- Mg2PN3 (Cmc21, wurtzite-related, mean of 4 bonds, for P-N): bond length (measured) 1.75 Å
- SiO2 (cristobalite, tetrahedral metal coordination, for Si-O): bond length (measured) 1.604 Å
- CaSiO2.5(OH)(H2O)0.5 (suolunite, average over silicate tetrahedra, for Si-O): bond length (measured) 1.622 Å
- V7O13 (mean in octahedron 1 (V1-V2), for V-O): bond length (measured) 1.964 Å
- Nb3Cl8 (within the Nb3 triangular cluster, for Nb-Nb): bond length (measured) 2.81 Å
- In2.9Mo15Se19 (P63/m, In3Mo15Se19 type, shortest Mo-Mo, within Mo3 triangle of Mo9 cluster, for Mo-Mo): bond length (measured) 2.654 Å
- K12Mo12Se56 (Cmc21, mean, for Mo-Mo): bond length (measured) 2.75 Å
- Tl2Mo6Se6 (hexagonal chain compound, mean of two in-plane distances, spread 0.01 A, for Mo-Se): bond length (measured) 2.61 Å